Experimental results

formula, source, band gap [eV]
"CdS (direct, low temperature)", measured, 2.6